Laboratory data

Task: give the experimental result for Cr2N (6.1% porosity, 293 to 1373 K).
Answer: linear thermal expansion coefficient 9.41 10⁻⁶/K